Experiment gives Ce2S3 (I-43d, defective Th3P4 type) a unit cell of a = 8.63 Å.

Experiment gives Lu2FeB6 (Y2ReB6 type, 298 K) a unit cell of a = 8.97 Å, b = 11.34 Å, c = 3.49 Å.

Experiments find that TiOSO4(H2O) (orthorhombic) has a unit cell of a = 9.79 Å, b = 5.12 Å, c = 8.6 Å.

Experiments find that NiAsS (P213, gersdorffite, 299 K) has a unit cell of a = 5.69 Å.

Experiments find that Cd6Yb (Im-3, 1/1 approximant, Tsai-type) has a unit cell of a = 15.66 Å.

Experiment gives Gd1.10Sr1.90Cu2O5.55 (orthorhombic) a unit cell of a = 3.74 Å, b = 11.38 Å, c = 20.02 Å.

Experiments find that GaPO4 (cubic, 1473 K) has a unit cell of a = 7.16 Å.

Experiments find that Al(B2P2O7(OH)5)(H2O) (monoclinic) has a unit cell of a = 18.99 Å, b = 6.7 Å, c = 6.91 Å.

Experiment gives PoO2 (Fm-3m, fluorite structure) a unit cell of a = 5.69 Å.

Experiments find that CuAlO2 (P63/mmc, delafossite, 2H) has a unit cell of a = 2.86 Å, c = 11.31 Å.

Experiment gives Mg6Si4O10(OH)8 (lizardite) a unit cell of a = 5.3 Å, b = 9.19 Å, c = 7.28 Å.

Experiments find that Mn3Ir (cubic, paramagnetic state) has a unit cell of a = 3.82 Å.

Experiments find that Ga (A11 (Ga type), Abma setting) has a unit cell of a = 4.52 Å, b = 4.51 Å, c = 7.64 Å.

Experiments find that Ca2SiO4 (P-3m1, powder, α, 1773 K) has a unit cell of c = 7.31 Å.

Experiments find that LiAlSi2O6 (spodumene) has a unit cell of a = 9.45 Å, b = 8.39 Å, c = 5.21 Å.

Experiments find that NbF4 (I4/mmm, SnF4 type) has a unit cell of a = 4.08 Å.

Experiments find that NbN (Fm-3m, NaCl type (B1)) has a unit cell of a = 4.41 Å.

Experiments find that TmGaZn5O8 (R-3m, (1,5)-type) has a unit cell of a = 3.31 Å, c = 56.5 Å.

Experiment gives NH4Cd(NO2)3 (perovskite) a unit cell of a = 5.36 Å.

Experiment gives Ba(NH4)P3O9(H2O)1 a unit cell of a = 11.7 Å, b = 12.12 Å, c = 7.56 Å.

Experiment gives Co2MnSn (Fm-3m, D0_3) a unit cell of a = 5.99 Å.

Experiment gives Cr2B (delta, orthorhombic) a unit cell of a = 14.7 Å, b = 7.34 Å, c = 4.29 Å.

Experiments find that NaMgF(SO4)(H2O)2 (uklonskovite) has a unit cell of a = 7.2 Å, b = 7.21 Å, c = 5.73 Å.

Experiments find that Th2Se5 (P42/nmc, tetragonal) has a unit cell of c = 10.71 Å.